Reported measurements

- BeAl2O4 (chrysoberyl (alexandrite), Cr-doped laser crystal): refractive index (experimental) 1.74
- BaZnF4 (at 1060 nm, along c): refractive index (experimental) 1.514
- TiO2 (P42/mnm, film, at 400 nm, rutile, epitaxial film): refractive index (experimental) 3.17
- CuSiF6(H2O)6 (at 486 nm, along c): refractive index (experimental) 1.4124
- Lu2O3 (at 589 nm, cubic): refractive index (experimental) 1.9349
- NaCl (at 193 nm, 298 K): refractive index (experimental) 1.8
- CsSm(SO4)2(H2O)4 (P21/c, at 435 nm, least principal value): refractive index (experimental) 1.54
- Tl2Mn(SO4)2(H2O)6 (P21/c, at 589.3 nm, schönite type, greatest principal value, 298 K): refractive index (experimental) 1.6084
- ZnO (film, at 550 nm, crystalline film): refractive index (experimental) 2.1
- KBe2BO3F2 (at 632.8 nm, in the basal plane): refractive index (experimental) 1.478
- Ca3Mg(SiO4)2 (at 589 nm, merwinite): refractive index (experimental) 1.7
- Mn2O3 (at 589 nm, only one index listed): refractive index (experimental) 2.33
- MnWO4 (P2/c, at 589 nm, huebnerite, greatest principal value): refractive index (experimental) 2.283
- ZnCO3 (R-3c, at 589 nm, calcite type, in the basal plane): refractive index (experimental) 1.848
- AuInTe2 (amorphous, film, at 650 nm): refractive index (experimental) 3.8
- TiO2 (amorphous, film, at 550 nm, substrate at 30 C): refractive index (experimental) 1.9